Reported measurements

Task: give the experimental result for K4Ce(SO4)4(H2O)3 (at 589 nm, least principal value).
Answer: refractive index 1.6

Task: give the experimental result for K2MgF4 (in the basal plane).
Answer: refractive index 1.4

Task: give the experimental result for GeAs4Se5 (amorphous, film, at 1240 nm, annealed at 180 C).
Answer: refractive index 2.7

Q: What refractive index has been measured for Ge11.5As24Se64.5 (amorphous, film, at 1550 nm, telecom C-band, waveguide material)?
A: 2.7.

Task: give the experimental result for TlInF4(H2O)2 (at 589 nm, middle principal value).
Answer: refractive index 1.5

Task: give the experimental result for Ca2Fe3(AsO4)3O2(H2O)3 (C2/c, at 589 nm, arseniosiderite, least principal value).
Answer: refractive index 1.8

Q: What refractive index has been measured for K3H(SO4)2 (at 589 nm, monoclinic, greatest principal value)?
A: 1.5.

Task: give the experimental result for BaTiO3 (at 514 nm, tetragonal, along c).
Answer: refractive index 2.4

Task: give the experimental result for ZrSiO4 (I41/amd, at 589 nm, zircon, average index).
Answer: refractive index 1.9

Task: give the experimental result for KBr (at 24000 nm).
Answer: refractive index 1.5

Task: give the experimental result for Hg2Cl2 (at 589 nm, tetragonal, higher of two listed values).
Answer: refractive index 2.7

Q: What refractive index has been measured for Pb4Zn2(SO4)(SiO4)(Si2O7) (at 589 nm, queitite, greatest principal value)?
A: 1.9.

Task: give the experimental result for NaAl3(PO4)2(OH)4 (brazilianite, single value for birefringent gem).
Answer: refractive index 1.6

Q: What refractive index has been measured for Mg2SiO4 (at 589 nm, forsterite, middle principal value)?
A: 1.7.

Task: give the experimental result for Zn2Fe(PO4)2(H2O)4 (at 589 nm, phosphophyllite, least principal value).
Answer: refractive index 1.6

Task: give the experimental result for InSb (at 800 nm).
Answer: refractive index 4.5

Q: What refractive index has been measured for Cu3(CO3)2(OH)2 (at 589 nm, azurite, single value)?
A: 1.8.

Task: give the experimental result for ZnS (P63mc, at 750 nm, wurtzite, in the basal plane).
Answer: refractive index 2.3

Task: give the experimental result for TiO2 (at 589 nm, anatase, in the basal plane).
Answer: refractive index 2.6

Task: give the experimental result for NaBO2(H2O)2 (at 589 nm, least principal value).
Answer: refractive index 1.4

Q: What refractive index has been measured for FeSO4(H2O)7 (at 589 nm, least principal value)?
A: 1.5.

Task: give the experimental result for ZnSe (at 1030 nm).
Answer: refractive index 2.5

Task: give the experimental result for Na2Al2Si3O10(H2O)2 (at 589 nm, natrolite, greatest principal value).
Answer: refractive index 1.5

Task: give the experimental result for SrF2(HF) (at 589 nm, greatest principal value).
Answer: refractive index 1.5

Task: give the experimental result for NaNO3 (at 589 nm, in the basal plane).
Answer: refractive index 1.6

Task: give the experimental result for CdTe (at 10600 nm, cubic (-43m)).
Answer: refractive index 2.6

Task: give the experimental result for NaAlSi3O8 (at 589 nm, albite, high-temperature modification, greatest principal value).
Answer: refractive index 1.5

Task: give the experimental result for Cu(IO3)2 (at 589 nm, β, greatest principal value).
Answer: refractive index 2

Q: What refractive index has been measured for PbI2 (at 589 nm, least principal value)?
A: 2.1.

Task: give the experimental result for Sr5(PO4)3F (at 589 nm, hexagonal, in the basal plane).
Answer: refractive index 1.6

Task: give the experimental result for Al3(PO4)2(OH)3(H2O)5 (at 589 nm, wavellite).
Answer: refractive index 1.5

Task: give the experimental result for NaAlSi3O8 (at 589 nm, albite, mean over optical directions).
Answer: refractive index 1.5